## CaCO3 (R-3c, powder, calcite, precipitated at 50 C, no additive)
Experimental results
unit cell: a = 4.996 Å, c = 17.086 Å

## CdS (P63mc, wurtzite, 298 K)
Experimental results
unit cell: a = 4.14 Å, c = 6.72 Å

## CdAl2Te4 (defect chalcopyrite, structure type marked uncertain, 298 K)
Experimental results
unit cell: a = 6.011 Å, c = 12.21 Å

## Po (cubic)
Experimental results
unit cell: a = 3.36 Å